formula	density (lab-measured) [g/cm³]
BeO (298 K)	3
Ag2MnSnS4 (monoclinic, from X-ray cell)	4.6
SiC (298 K)	3.3
BiFeO3 (bulk)	8.4
TaO2 (tetragonal, rutile-related)	10
CuTeO3(H2O)2 (P212121, teineite)	3.9
UO4(H2O)2 (293 K)	4.7
CuPb13Sb7S24 (meneghinite)	6.4
K2ZrSi6O15 (dalyite)	2.8
TiSi2	4.1
Fe2O3 (R-3c, hematite, from specific gravity)	5.3
Ho7PtI12 (R-3, X-ray density, 293 K)	6.5